Pu2C3 (I-43d, Pu2C3 type) | measured | unit cell a = 8.126 Å
LuNi2B2C (I4/mmm, 298 K) | measured | unit cell c = 10.629 Å
Cs2Pt4S6 (powder, K2Pt4S6 type) | measured | unit cell a = 7.03 Å, c = 21.13 Å
SmBr2 (PbCl2 type) | measured | unit cell a = 9.506 Å, b = 7.977 Å, c = 4.754 Å
Pt5Al21 (I-43m, gamma-brass type) | measured | unit cell a = 19.23 Å
NaK2GaAs2 | measured | unit cell a = 6.733 Å, b = 14.809 Å, c = 6.574 Å
Cr(HP2O7)(NH3)4(H2O)2 | measured | unit cell a = 7.491 Å, b = 13.84 Å, c = 11.554 Å
YAlO3 (orthorhombic perovskite) | measured | unit cell a = 5.329 Å, b = 7.371 Å, c = 5.18 Å
NaErS2 (R-3m, α-NaFeO2 type) | measured | unit cell a = 3.939 Å, c = 19.98 Å
Sb2TeSe2 (hexagonal, approximate, end of single-phase solid solution range) | measured | unit cell a = 4.12 Å, c = 29.5 Å
Y0.05Pr1.95O3 (P-3m1, powder, A-type trigonal, 298 K) | measured | unit cell a = 3.85 Å, c = 6.011 Å
UB12 (fcc) | measured | unit cell a = 7.47 Å